Experimental results

| compound | magnetic order, measured |
|---|---|
| Fe3Sn (P63/mmc, D0_19) | ferromagnetic |